In the laboratory, Fe3O4 (I) shows a melting point of 1870 K.
In the laboratory, NdBr3 shows a melting point of 955 K.